composition, source, Vickers or Knoop hardness [GPa]
"MoSi2 (I4/mmm, C11b)", experimental, 12.36
"Cr3C2 (Pnma, Cr3C2 type)", experimental, 25.99
"VSi2 (P6222, C40)", experimental, 13.73
"Nb2C (P63/mmc, Fe2N type)", experimental, 20.82
"V2C (P63/mmc, Fe2N type)", experimental, 29.42
CaO, experimental, 5.49